Values from experiment

Be (P63/mmc, polycrystal, α, hcp, average for random texture, 298 K) by measurement -> linear thermal expansion coefficient 11 10⁻⁶/K
GaSb (500 K) by measurement -> linear thermal expansion coefficient 7.1 10⁻⁶/K
Mg (polycrystal, random orientation, 273 to 373 K) by measurement -> linear thermal expansion coefficient 26 10⁻⁶/K
Nd2CuO4 (mean value, 293 to 1053 K) by measurement -> linear thermal expansion coefficient 10 10⁻⁶/K
LiBr (173 K) by measurement -> linear thermal expansion coefficient 42 10⁻⁶/K
CaF2 (Fm-3m, fluorite) by measurement -> linear thermal expansion coefficient 19 10⁻⁶/K
ThO2 (273 to 1473 K) by measurement -> linear thermal expansion coefficient 9.3 10⁻⁶/K
Hf by measurement -> linear thermal expansion coefficient 5.8 10⁻⁶/K